YBa2Cu2.85Fe0.15O6.98 (ceramic, 123, tetragonal) by measurement -> unit cell a = 3.868 Å, c = 11.672 Å
Ba4Ti2Na(NaMn)Ti(Si2O7)2(SO4)(PO4)O2(O(OH)) (innelite, triclinic, setting with alpha 90, beta 95, gamma 99 deg) by measurement -> unit cell a = 14.76 Å, b = 7.14 Å, c = 5.38 Å
YbFeZnO4 (R-3m, (1,1)-type) by measurement -> unit cell c = 25.28 Å
ThCu3Mn4O12 (powder, cubic perovskite-like) by measurement -> unit cell a = 7.359 Å
AuSn4 (D1_c) by measurement -> unit cell a = 6.512 Å, b = 6.516 Å, c = 11.707 Å
Li6B4O9 (293 K) by measurement -> unit cell b = 23.361 Å, c = 9.158 Å
Ho2Fe17N3 by measurement -> unit cell a = 8.62 Å, c = 8.45 Å
BaIr0.3Mn0.7O3 (R-3m, 9R) by measurement -> unit cell a = 5.699 Å, c = 21.278 Å
Ca2FeMoO6 (double perovskite) by measurement -> unit cell a = 5.41 Å, b = 5.53 Å, c = 7.7 Å
Ag42.9In43.6Eu13.5 (1/1 approximant, Tsai-type) by measurement -> unit cell a = 15.69 Å
BF3(H2O)2 (orthorhombic) by measurement -> unit cell a = 7.3 Å, b = 8.74 Å, c = 5.64 Å
Gd (Im-3m, β, bcc, high-temperature phase) by measurement -> unit cell a = 4.06 Å
Yb3Ni13B2 (P6/mmm, 298 K) by measurement -> unit cell a = 4.907 Å, c = 10.838 Å
Li7VN4 (P-43n) by measurement -> unit cell a = 9.604 Å
SrMo0.5Zn0.5O3 (perovskite, cubic, above 420 C) by measurement -> unit cell a = 7.954 Å
CaCO3 (P63/mmc, vaterite, larger hexagonal cell) by measurement -> unit cell a = 7.148 Å, c = 16.949 Å
Fe1.87V0.13P (Fe2P-based solid solution, 4.5 wt% V) by measurement -> unit cell a = 5.86 Å, c = 3.49 Å
KH4F5 (I41/a, scheelite type) by measurement -> unit cell a = 6.384 Å, c = 13.227 Å
Gd0.15Y0.21Ca0.433Sr0.207MnO3 (polycrystal, orthorhombic) by measurement -> unit cell a = 5.346 Å, b = 5.374 Å, c = 7.567 Å
(ZrO2)0.98(Y2O3)0.02 (ceramic, tetragonal, fluorite-type pseudocubic cell) by measurement -> unit cell a = 5.095 Å, c = 5.18 Å
Cu0.1005Mn0.8995 (fcc, 418 K) by measurement -> unit cell a = 3.714 Å
FeSbS (gudmundite, B21/d setting) by measurement -> unit cell a = 10.04 Å, b = 5.93 Å, c = 6.72 Å
Ca2In(PO4)(P2O7) by measurement -> unit cell a = 6.474 Å, b = 6.761 Å, c = 19.27 Å
Nb0.4Zr0.6 (β, arc-melted, quenched from above 1600 C) by measurement -> unit cell a = 3.483 Å
KNbO3 (orthorhombic perovskite) by measurement -> unit cell a = 3.971 Å, b = 5.697 Å, c = 5.723 Å
Mg2Ni (P6222, powder, hexagonal Mg2Ni, nanocrystalline, mechanically alloyed and annealed) by measurement -> unit cell a = 5.216 Å, c = 13.246 Å
YBe13 (Fm-3c, NaZn13 type) by measurement -> unit cell a = 10.23 Å
Ca2Al(OH)6Br by measurement -> unit cell a = 5.73 Å, c = 7.1 Å
PbTiO3 (tetragonal perovskite) by measurement -> unit cell c = 4.14 Å
Pt3Zr (hP16) by measurement -> unit cell a = 5.624 Å, c = 9.213 Å
LuF3 (orthorhombic) by measurement -> unit cell a = 6.151 Å, b = 6.761 Å, c = 4.468 Å
HgS (cinnabar) by measurement -> unit cell a = 4.145 Å, c = 9.496 Å